By experiment, one obtains for P (P4 molecular, for P-P) a bond length of 2.21 Å.
By experiment, one obtains for Mn0.98CoGe (P63/mmc, Ni2In type, for Mn-Mn, 343 K) a bond length of 2.658 Å.
Measurements on Sr(N3)2 (Fddd, for Sr-N) yield a bond length of 2.6 Å.
By experiment, one obtains for BaMo6S8 (R-3, Chevrel phase, average of four intracluster distances, for Mo-S, 300 K) a bond length of 2.45 Å.
Measurements on EuPt4Ge12 (Im-3, filled skutterudite, shorter edge of Ge4 ring, for Ge-Ge) yield a bond length of 2.514 Å.
Measurements on YbBO3 (β, in trigonal BO3 units, for B-O) yield a bond length of 1.378 Å.
By experiment, one obtains for Cr(NH3)6MnF6 (for Cr-N) a bond length of 2.067 Å.
By experiment, one obtains for K2Pt(CN)4Br0.3(H2O)3 (for Pt-Pt, along c) a bond length of 2.89 Å.
By experiment, one obtains for MgSiO3 (perovskite, shortest of three Si-O distances, for Si-O) a bond length of 1.783 Å.
Measurements on (TaSe4)2I (I422, tetragonal, Ta II site, shortest Ta-Se, for Ta-Se) yield a bond length of 2.6 Å.
Measurements on Pr (Im-3m, β, bcc, high-temperature phase, stable above 1094 K, for Pr-Pr) yield a bond length of 3.58 Å.
Measurements on KBr (Fm-3m, NaCl type, for K-Br) yield a bond length of 3.28 Å.